composition & method & unit cell \\
\hline
Ni0.2Co1.8TiO4 (Fd-3m, spinel) & experiment & a = 8.44 Å \\
Pb(Zr0.52Ti0.48)O3 (P4mm, powder, tetragonal, nominal composition, coexisting with rhombohedral phase, 298 K) & experiment & a = 4.04 Å, c = 4.11 Å \\
Tb3Fe5O12 (Ia-3d, powder, garnet, 290 K) & experiment & a = 12.43 Å \\
ZrB (fcc) & experiment & a = 4.66 Å \\